In the laboratory, AgBr (for Ag, 473 to 573 K) shows a Frenkel pair formation energy of 1.1 eV.

In the laboratory, PbF2 (β, for F) shows a Frenkel pair formation energy of 1 eV.

In the laboratory, Cu (stage I stored energy release per interstitial-vacancy pair, electron-irradiated, for Cu) shows a Frenkel pair formation energy of 4 eV.

According to lab measurements, Cr2O3 (derived from doped-sample data via defect model, for Cr) has a Frenkel pair formation energy of 4.6 eV.

According to lab measurements, AgI (ZnO type) has a Frenkel pair formation energy of 0.69 eV.

In the laboratory, CaF2 (Fm-3m, fluorite, for F) shows a Frenkel pair formation energy of 2.7 eV.

In the laboratory, CdTe (ZnS type) shows a Frenkel pair formation energy of 1 eV.

In the laboratory, CaF2 (Fm-3m, fluorite, for F) shows a Frenkel pair formation energy of 2.8 eV.